Measured properties

By experiment, one obtains for SiC (P63mc, (0001) face, 6H, n-type, Si-face, with Re, 298 K) a Schottky barrier for electrons of 0.8 eV.
By experiment, one obtains for MoSe2 (4.5 nm thick flake, from flat-band current, assumed electron mass 0.55, with Ni) a Schottky barrier for electrons of 0.28 eV.
Measurements on GaAs (film, 1e+16 carriers per cm³, MOCVD-grown GaAs, metal deposited in UHV, with W) yield a Schottky barrier for electrons of 0.79 eV.
Measurements on ZrO2 (film, ALD film on (100) Si, with Cu) yield a Schottky barrier for electrons of 3.2 eV.
Measurements on Si ((100) face, n-type Si, polycrystalline silicide, with GdSi2) yield a Schottky barrier for electrons of 0.37 eV.
Measurements on GaAs (n-type; average where reported values spread, with In, 300 K) yield a Schottky barrier for electrons of 0.83 eV.
Measurements on GaP (n-type; average where reported values spread, with Cr, 300 K) yield a Schottky barrier for electrons of 1.2 eV.
By experiment, one obtains for Si (chemically prepared surface, with Au, 298 K) a Schottky barrier for electrons of 0.78 eV.